Values from experiment

composition & method & Curie temperature [K] \\
\hline
GdRh4B4 (P42/nmc, CeCo4B4 type) & experiment & 5.8 \\
Y2.89La0.11Ga0.78Fe4.22O12 (film, garnet, ferrimagnetic Néel temperature) & experiment & 455 \\
CuCr2Te4 (spinel) & experiment & 365 \\
RbNi0.67Mg0.33F3 (approximate) & experiment & 58 \\
SmFe4Sb12 (Im-3, filled skutterudite) & experiment & 45 \\
Gd (hcp) & experiment & 291 \\
(Ti0.2V0.2Nb0.2Ta0.2Zr0.2)2FeC (MAX phase) & experiment & 235 \\
Ca2CoReO6 (P21/c, double perovskite) & experiment & 130 \\
Ni50.9Mn23.4Ga25.7 & experiment & 387 \\
Fe3O4 (polycrystal, ferrimagnetic Néel temperature) & experiment & 855 \\
Ho2Fe17N3.0 (P63/mmc, Th2Ni17 type) & experiment & 709 \\
(Fe0.8Co0.2)5GeTe2 & experiment & 337 \\
Co2TiSn (Heusler) & experiment & 359 \\
Y1.88Lu0.2Ca0.92Ge0.92Fe4.08O12 (garnet) & experiment & 465 \\
Tb0.2Dy0.8Al2 (in a field of 19 kOe) & experiment & 80 \\
HgCr2Se4 (spinel) & experiment & 106 \\
Fe3O3F (Fd-3m, spinel) & experiment & 772 \\
Gd0.8Lu0.2 & experiment & 249 \\
FeCr2O4 (spinel, tetragonally distorted below 135 K) & experiment & 90 \\
Co0.892Rh0.108 (Fm-3m, fcc) & experiment & 1206 \\
Fe5Sn3 & experiment & 583 \\
La0.9K0.1SrMn2O5 (Pnma, ceramic, brownmillerite, orthorhombic Pnma, oxygen content 5+delta) & experiment & 357 \\
Tb0.16Y0.64Sm0.2Fe2 & experiment & 589 \\
NpC0.93 (Fm-3m, powder, NaCl type, ferromagnetic to antiferromagnetic (AFM-I) transition on heating) & experiment & 220 \\
La(Fe0.9Si0.1)13B0.1 (Fm-3c, NaZn13 type) & experiment & 196 \\
Au2MnIn & experiment & 140 \\
Tb1.2Cd & experiment & 185 \\
Fe2.4Mn0.6P & experiment & 680 \\
Bi0.5Sr0.35Pb0.15Fe0.5Cr0.25Nb0.25O3 (double perovskite, spin-frustrated ferromagnet) & experiment & 480 \\
Cu2MnAl (Fm-3m, Heusler) & experiment & 600 \\
CrSe (film, ultrathin CVD-grown flakes, in 1000 Oe) & experiment & 280 \\
MnSi (P213, film, B20, approximate, helical magnet, thin film on Si) & experiment & 43 \\